Laboratory data

Ag2SnFeS4 (at 540 nm, hocartite, in the basal plane) | lab-measured | reflectance 24.3 %
Al (film, at 400 nm, coated plane mirror, directional-hemispherical) | lab-measured | reflectance 91.7 %
Ag2ZnSnS4 (at 700 nm, pirquitasite, R2, natural Fe-bearing grain) | lab-measured | reflectance 20.1 %
Cr (film, at 617 nm) | lab-measured | reflectance 55.1 %